| formula | melting point [°C], lab-measured |
|---|---|
| AuSb2 (pyrite) | 460 |
| Ti (β, bcc) | 1670 |
| Mg(BH4)2 | 320 |
| CuInSe2 (zincblende) | 986 |
| Pb (fcc) | 327.4 |
| TiC (mean value) | 3140 |
| Nd2Te3 | 1376 |
| Pb3Bi2S6 (incongruent) | 816 |
| CsBr | 627 |
| P (red V, triclinic) | 590 |
| Ca(NO3)2(H2O)4 | 42 |
| CdI2 | 377 |
| P4Se3 | 242 |
| Re | 3160 |
| FeAl2O4 (Fd-3m, spinel, incongruent) | 1750 |
| K2Cd(NO3)4 | 199 |